composition & method & density [g/cm³] \\
\hline
CaAl2Si2O8 (P63/mcm, dmisteinbergite, hexagonal) & experiment & 2.768 \\
NaBF4 (Cmcm, ferruccite, observed) & experiment & 2.49 \\